| formula | formation enthalpy [kcal/mol], measured |
|---|---|
| USi2 (298 K) | -31 |
| P3N5 (relative to white phosphorus) | -75.7 |
| Cu2O (298 K) | -40.3 |
| KH2PO4 | -375 |